Measured properties

## TiC (ceramic, liquid Cu, after 180 min, literature surface tension, with Cu, 1373 K)
Experimental results
work of adhesion: 0.723 J/m²

## C (graphite, liquid metal, with Ni, 1773 K)
Experimental results
work of adhesion: 2.985 J/m²

## Al2O3 (liquid metal, with Ga, 1173 K)
Experimental results
work of adhesion: 0.345 J/m²

## TiB2 (liquid metal, in argon, with Co)
Experimental results
work of adhesion: 2.59 J/m²

## C (graphite, liquid metal, carbon-free melt, non-equilibrium contact, with Fe, 1823 K)
Experimental results
work of adhesion: 3.62 J/m²

## Al2O3 (polycrystal, solid metal, sintered at 1400 C in Ar, with Ni)
Experimental results
work of adhesion: 0.518 J/m²

## C (graphite, liquid metal, with Sn, 1373 K)
Experimental results
work of adhesion: 0.07 J/m²

## BN (cubic, liquid metal, with Ga, 1373 K)
Experimental results
work of adhesion: 0.225 J/m²

## Al2O3 (R-3c, (0001) face, α, liquid metal, in vacuum, with Au)
Experimental results
work of adhesion: 0.77 J/m²

## CoO (liquid metal, with Ni)
Experimental results
work of adhesion: 3.64 J/m²

## MgO ((100) face, liquid metal, from contact angle, with Bi, 873 K)
Experimental results
work of adhesion: 0.088 J/m²

## Al2O3 (polycrystal, solid metal, sintered at 1000 C in H2, with Ni)
Experimental results
work of adhesion: 0.435 J/m²

## Al2O3 (polycrystal, sintered at 1000 C in H2, with Ni)
Experimental results
work of adhesion: 0.435 J/m²

## NaCl (with Al)
Experimental results
work of adhesion: 0.334 J/m²